| formula | bond length [Å], lab-measured |
|---|---|
| Ni3(PO4)2 (grand mean over phosphate tetrahedra, for P-O) | 1.548 |
| Tb (hexagonal, to closest atom out of basal plane, for Tb-Tb) | 3.55 |
| Mg3Si2O5(OH)4 (lizardite, mean over SiO4 tetrahedron, for Si-O) | 1.631 |
| Am2O3 (Ia-3, Tl2O3 type, for Am-O) | 2.33 |